{"formula": "Ag3SbS3 (298 K)", "source": "measured", "standard entropy [J/(mol K)]": 309.2}